Experimental results

NH4HSO4 (I, to III, 403 K) | experimental | transition pressure 0.18 GPa
P (primitive hexagonal, to bcc structure) | experimental | transition pressure 262 GPa
HfO2 (Pbca, orthorhombic I, to orthorhombic II (cotunnite type), 298 K) | experimental | transition pressure 30 GPa
Zn(IO3)2 (I, to phase II, probably isostructural) | experimental | transition pressure 3.6 GPa
ZrO2 (P21/c, baddeleyite, to orthorhombic Pbcm, reversible, approximate) | experimental | transition pressure 3.5 GPa
K (tI4-Sn type (K-V), to oC16-Cs type (K-VI), 298 K) | experimental | transition pressure 96 GPa
P (to bcc, 300 K) | experimental | transition pressure 280 GPa
SrS (Fm-3m, NaCl type, to CsCl type) | experimental | transition pressure 18 GPa
AgNO3 (III-IV phase boundary, 273 K) | experimental | transition pressure 4.23 GPa
Si (Fd-3m, diamond cubic, to tI4 structure) | experimental | transition pressure 12 GPa
Mg2SiO4 (olivine, to wadsleyite, 1873 K) | experimental | transition pressure 15 GPa
AgI (I, to III, 378 K) | experimental | transition pressure 0.2942 GPa
NaClO3 (II, to phase III, 343 K) | experimental | transition pressure 3.246 GPa
HoH3 (hcp, to fcc) | experimental | transition pressure 7.8 GPa
Sn (I, to Sn II, onset of forward transition, 298 K) | experimental | transition pressure 9.4 GPa
Y (hP4, to hR24) | experimental | transition pressure 50 GPa
GaN (P63mc, wurtzite, to rock-salt, on uploading) | experimental | transition pressure 47 GPa
CuF2 (P21/c, powder, rutile-type P21/c, to fluorite-type Pbca structure, on compression, 298 K) | experimental | transition pressure 9 GPa
LiInCr4O8 (cubic spinel, to tetragonal HP-1 phase, incomplete, coexists with cubic phase; approximate onset, 298 K) | experimental | transition pressure 14 GPa
Fe0.686Ni0.314 (fcc, ferromagnetic to paramagnetic, second order, hydrostatic, approximate, 298 K) | experimental | transition pressure 2.4 GPa
RuO2 (P42/mnm, rutile, to CaCl2 type, second order) | experimental | transition pressure 11.8 GPa
Si (I41/amd, beta-tin (Si-II), to orthorhombic Imma (Si-XI)) | experimental | transition pressure 13.2 GPa
AlSb (F-43m, zincblende, to beta-Sn structure, increasing pressure) | experimental | transition pressure 7.2 GPa
Ba (to Ba-V, 300 K) | experimental | transition pressure 45 GPa